compound & method & unit cell \\
\hline
NiAsS (cubic, same type as NiSbS) & experiment & a = 5.69 Å \\
ZrTe (NiAs type) & experiment & a = 3.95 Å, c = 6.65 Å \\
U (orthorhombic, 298 K) & experiment & a = 2.85 Å, b = 5.87 Å, c = 4.95 Å \\
Mg0.35(Zr0.85Nb0.15)2(PO4)3 (monoclinic) & experiment & a = 8.81 Å, b = 8.89 Å, c = 15.12 Å \\
HgAl2S4 (tetragonal, chalcopyrite type) & experiment & a = 5.48 Å \\
Li10GeP2S12 (tetragonal) & experiment & c = 12.66 Å \\
Ca(NH3)6Br2 (J1_1 (K2PtCl6 type)) & experiment & a = 10.73 Å \\
Fe2O3 (P213, maghemite (γ), cubic defect spinel) & experiment & a = 8.32 Å \\
CsPbCl3 (tetragonal perovskite type) & experiment & a = 5.59 Å, c = 5.63 Å \\
Cu4Fe5S8 (haycockite) & experiment & a = 10.71 Å, b = 10.71 Å, c = 31.56 Å \\
YBa2Cu3O7 (orthorhombic distorted perovskite) & experiment & c = 11.68 Å \\
KAl3Si3O11 (powder, dehydroxylated muscovite, natural muscovite heated to 1095 °C, near structural breakdown) & experiment & a = 5.16 Å, b = 8.82 Å, c = 20.2 Å \\
Mn(NH3)6Cl2 (K2PtCl6 type) & experiment & a = 10.2 Å \\
BP & experiment & a = 4.54 Å \\
ZrNI (powder, FeOCl type) & experiment & a = 4.11 Å, b = 3.72 Å, c = 9.43 Å \\
HSbO3(H2O)0.5 (Fd-3m) & experiment & a = 10.36 Å \\
BaAl2Si2O8 (P6/mmm, α, hexagonal, true cell probably orthorhombic) & experiment & a = 5.29 Å, c = 7.79 Å \\
Cr23C6 & experiment & a = 10.66 Å \\
SrHBr (P4/nmm, PbFCl type) & experiment & a = 4.25 Å, c = 7.29 Å \\
Ru2Sn3 (P-4c2, tetragonal Ru2Sn3 type, 298 K) & experiment & c = 9.91 Å \\
AgI (Im-3m, powder, α, high-temperature phase, stable above 419 K) & experiment & a = 5.04 Å \\
NH4NO3 (III) & experiment & a = 7.68 Å \\
Ta2C (hexagonal, Mo2C type) & experiment & a = 3.1 Å, c = 4.93 Å \\
Ca2Al2(OH)10(H2O)3 (C2AH8, AFm phase, hexagonal cell) & experiment & c = 64.7 Å \\
PbDy3Nb6Cl15O6 (powder, cubic) & experiment & a = 13.95 Å \\
Na5Fe2CoF14 (chiolite-related tetragonal) & experiment & a = 7.33 Å, c = 10.34 Å \\
Eu2B5O9Cl & experiment & a = 11.36 Å, b = 11.3 Å, c = 6.5 Å \\
Mg14Si5O24 (anhydrous phase B, approximate value) & experiment & c = 10 Å \\
V4O9 (orthorhombic superstructure of oxygen-deficient V2O5) & experiment & a = 8.23 Å, b = 10.32 Å, c = 16.47 Å \\
Mg2Sn (Fm-3m, antifluorite, 298 K) & experiment & a = 6.76 Å \\
PdGe (B31) & experiment & a = 6.25 Å, b = 5.77 Å, c = 3.47 Å \\
FeCr2O4 (Fd-3m, spinel) & experiment & a = 8.39 Å \\